Ni (fcc, 298 K) | experimental | density 8.86 g/cm³
Pb (from specific gravity, average value) | experimental | density 11.34 g/cm³
UO2 (previously heated to 1300 C, 298 K) | experimental | density 10.82 g/cm³
SrCo0.5Mo0.5O3 (perovskite, from unit-cell volume) | experimental | density 5.739 g/cm³
(CaO)3Al2O3(CaSO4)3(H2O)31 (ettringite, 298 K) | experimental | density 1.73 g/cm³
Ho2(SO4)3(H2O)8 (monoclinic) | experimental | density 3.149 g/cm³
NiAs (niccolite) | experimental | density 7.7 g/cm³
EuEr2S4 (I-43d, Th3P4 type) | experimental | density 6.9 g/cm³
FeO(OH) (goethite, printed as specific gravity) | experimental | density 4.3 g/cm³
ZrBe13 | experimental | density 2.712 g/cm³
Al(PO3)3 (amorphous, melt-quenched glass) | experimental | density 2.6 g/cm³
Pu (α, monoclinic) | experimental | density 19.85 g/cm³
Ti (specific gravity 60F/60F) | experimental | density 4.5 g/cm³
K6Ge2Se6 (calculated from X-ray cell) | experimental | density 3.21 g/cm³
B (tetragonal T-50) | experimental | density 2.31 g/cm³
In2Mo15Se19 (rhombohedral, directly measured density) | experimental | density 6.59 g/cm³